- MnWO4 (along a): static permittivity (experimental) 19
- Al(OH)3 (α, 298 K): static permittivity (experimental) 8.4
- Yb2O3 (bixbyite): static permittivity (experimental) 12
- In2S3: static permittivity (experimental) 14
- Bi0.47Na0.47Ba0.06TiO3 (ceramic, doped with 0.5% La and 0.2% Ta): static permittivity (experimental) 671
- PbTiO3 (film, 0.3 micron film capacitor): static permittivity (experimental) 198
- PbZr0.53Ti0.47O3 (film, perovskite, 0.67 um sol-gel film, 10 mol% excess PbO, annealed at 600 C, 298 K): static permittivity (experimental) 950
- PbTiO3 (ceramic, perovskite, combustion-synthesized powder, sintered at 1150 C, 95-98% dense, 298 K): static permittivity (experimental) 234
- BaTiO3 (ceramic, poled, perpendicular to poling axis, constant stress, typical value, in the basal plane): static permittivity (experimental) 1600
- Pb5Ge3O11: static permittivity (experimental) 30
- Sr0.50Ba0.50Nb2O6 (tungsten bronze, at 0.01 MHz, along c, 298 K): static permittivity (experimental) 500
- Ba0.95Sr0.05(Y0.5Ta0.5)O3 (ceramic, perovskite, at microwave frequencies): static permittivity (experimental) 33
- Ca4.35Mg0.65Nb2TiO12 (ceramic, at 4.1 GHz): static permittivity (experimental) 41
- Pb0.8Sn0.2Te (Fm-3m, NaCl type, 300 K): static permittivity (experimental) 570
- TiO2 (ceramic, at 1 MHz, 293 K): static permittivity (experimental) 98
- SiO2 (amorphous, at 100 MHz, fused quartz, 293 K): static permittivity (experimental) 3.8